## K4Cr(CN)6(H2O)2 (low-spin d4, at about 300 K, for Cr, 300 K)
Measured results
effective paramagnetic moment: 3.4 μB

## NiTe (for Ni, 90 to 600 K)
Measured results
effective paramagnetic moment: 0.99 μB

## KCoCo(CN)6 (from susceptibility at one temperature, for Co, 293 K)
Measured results
effective paramagnetic moment: 5.3 μB

## HoCu4Ag (F-43m, polycrystal, AuBe5 type, for Ho)
Measured results
effective paramagnetic moment: 9.91 μB

## NiF2 (tetragonal, for Ni)
Measured results
effective paramagnetic moment: 3.5 μB

## Cr2As (P4/nmm, Cu2Sb type, for Cr)
Measured results
effective paramagnetic moment: 1.8 μB

## K2FeF5 (powder, Curie-Weiss fit above 200 K, for Fe)
Measured results
effective paramagnetic moment: 5.93 μB

## PrNi2 (cubic, for Pr)
Measured results
effective paramagnetic moment: 3.55 μB

## UGa2 (hexagonal, simple Curie-Weiss fit, for U, along c)
Measured results
effective paramagnetic moment: 3.55 μB

## CoGa0.5Rh1.5O4 (Fd-3m, spinel, quenched from 1273 K, for Co)
Measured results
effective paramagnetic moment: 4.75 μB

## Pd0.942Mn0.058 (polycrystal, fit up to 40 K, for Mn)
Measured results
effective paramagnetic moment: 7.4 μB

## U3Bi4 (I-43d, Th3P4 type, for U)
Measured results
effective paramagnetic moment: 3.14 μB

## GdFe4As12 (Im-3, polycrystal, filled skutterudite, fit above 150 K, for Gd)
Measured results
effective paramagnetic moment: 8.09 μB

## CrO2 (for Cr)
Measured results
effective paramagnetic moment: 2.4 μB

## K3Fe(CN)6 (low-spin, rounded value, for Fe)
Measured results
effective paramagnetic moment: 2 μB

## ErRh4B4 (Curie-Weiss fit up to 300 K, for Er)
Measured results
effective paramagnetic moment: 9.6 μB

## Pr (dhcp, for Pr)
Measured results
effective paramagnetic moment: 3.56 μB

## LaCo2P2 (tetragonal, for Co)
Measured results
effective paramagnetic moment: 1.34 μB

## GdPd2Si2 (for Gd)
Measured results
effective paramagnetic moment: 8.05 μB

## EuOs4P12 (Im-3, filled skutterudite, Curie-Weiss fit above 20 K, for Eu)
Measured results
effective paramagnetic moment: 7.64 μB

## GdB4 (for Gd)
Measured results
effective paramagnetic moment: 8.1 μB

## Mn0.25TaS2 (fit below 650-700 K, for Mn)
Measured results
effective paramagnetic moment: 5.3 μB

## ReCl4 (from chi*T after subtracting temperature-independent term 230e-6, for Re, 143 K)
Measured results
effective paramagnetic moment: 1.02 μB

## SmS2 (for Sm, 298 K)
Measured results
effective paramagnetic moment: 1.72 μB

## CeHg4 (bcc, for Ce)
Measured results
effective paramagnetic moment: 3.03 μB

## NdAlO3 (powder, Curie-Weiss fit, for Nd, 325 to 550 K)
Measured results
effective paramagnetic moment: 3.87 μB

## CaLa0.7Pr0.3BaCu3O7 (polycrystal, tetragonal, Curie-Weiss fit with temperature-independent term, for Pr)
Measured results
effective paramagnetic moment: 3.51 μB

## Fe (little V added to suppress gamma phase, fit above 900 C, for Fe)
Measured results
effective paramagnetic moment: 3.15 μB

## CeRu2Al10 (amorphous, Curie-Weiss fit above 30 K, for Ce)
Measured results
effective paramagnetic moment: 1.19 μB

## TmCo2Ge2 (I4/mmm, for Tm)
Measured results
effective paramagnetic moment: 5.89 μB

## KCr(SO4)2(H2O)12 (for Cr, 80 K)
Measured results
effective paramagnetic moment: 3.8 μB

## Ti4O7 (average per Ti atom, above the transition up to 500 K, temperature-independent term subtracted, for Ti)
Measured results
effective paramagnetic moment: 0.319 μB